Experimental results

- Fe (298 K): heat capacity (measured) 25 J/(mol K)
- Te (mean value, about room temperature to 100 C): heat capacity (measured) 26 J/(mol K)
- Ca (mean over the range, 273 to 373 K): heat capacity (measured) 26 J/(mol K)
- NaCl (298 K): heat capacity (measured) 52 J/(mol K)
- Nb2O5 (300 K): heat capacity (measured) 132 J/(mol K)
- Al2SiO5 (Pnnm, andalusite, smoothed by fit to calorimetric data, 298 K): heat capacity (measured) 123 J/(mol K)
- MnSO4 (298 K): heat capacity (measured) 100 J/(mol K)
- Mo2S3 (298 K): heat capacity (measured) 109 J/(mol K)
- Ca(OH)2 (298 K): heat capacity (measured) 87 J/(mol K)
- UN (Fm-3m, NaCl type, 298 K): heat capacity (measured) 48 J/(mol K)
- Os (P63/mmc, hcp, 273 K): heat capacity (measured) 25 J/(mol K)
- Na4P2O7 (298 K): heat capacity (measured) 241 J/(mol K)